Reported measurements

Measurements on TlNd3C (Pm-3m, cubic antiperovskite) yield a unit cell of a = 5.042 Å.